Task: give the experimental result for Sm0.315La0.185Sr0.5CoO3 (rhombohedral perovskite).
Answer: Curie temperature 223 K

Task: give the experimental result for CrNb3S6 (P6322, polycrystal, ordering is long-period helimagnetic, ferromagnetic-like response).
Answer: Curie temperature 130 K